composition & method & standard entropy [J/(mol K)] \\
\hline
Nb2C (β, S(298.15 K) - S(0 K), 298.15 K) & experiment & 64.2 \\